Experiments find that Rb2MnCl4 has a Néel temperature of 55 K. Experiments find that Ca0.85Sr0.15MnO3 has a Néel temperature of 139 K. Experiment gives TbZn2 a Néel temperature of 55 K. Experiment gives HoMnO3 (orthorhombic, onset of incommensurate magnetic order) a Néel temperature of 42 K. Experiment gives PrB6 a Néel temperature of 6.92 K. Experiments find that Ni(NO3)2(H2O)2 (approximate) has a Néel temperature of 4.2 K. Experiments find that Eu (first-order transition) has a Néel temperature of 94 K. Experiment gives CePt2In7 (polycrystal) a Néel temperature of 5.4 K. Experiments find that CsMnI3 (upper of two transitions) has a Néel temperature of 11.42 K. Experiment gives Fe0.5Mn0.5 (Fm-3m, fcc) a Néel temperature of 515 K. Experiment gives GdAlO3 (Pnma, GdFeO3-type orthorhombic perovskite) a Néel temperature of 4 K. Experiments find that CsBaFe3F12 has a Néel temperature of 55 K.